ZnO (film, Al-doped, hollow cathode sputtered) | experimental | electron mobility 49.5 cm²/(V s)
GaN (film, 2.2e+18 carriers per cm³, n-type, Si-doped, optical mobility, assumed mass 0.23, layers of laser structure) | experimental | electron mobility 184 cm²/(V s)
Ce0.05Co4Sb12 (6e+19 carriers per cm³, filled skutterudite, n-type, Ce-filled, Hall, 298 K) | experimental | electron mobility 55 cm²/(V s)
Si (donor density about 1e16 cm-3) | experimental | electron mobility 1200 cm²/(V s)
BaSnO3 (film, La-doped, epitaxial, pulsed layer deposition) | experimental | electron mobility 70 cm²/(V s)
Si (film, 1e+16 carriers per cm³, epitaxial on Si, low defect density, 77 K) | experimental | electron mobility 10000 cm²/(V s)
LiTi1.005S2 (Hall, 298 K) | experimental | electron mobility 1.9 cm²/(V s)
GaAs (film, undoped thick n-type film on BeO, approximate maximum, carriers mid-10^16 cm-3) | experimental | electron mobility 3000 cm²/(V s)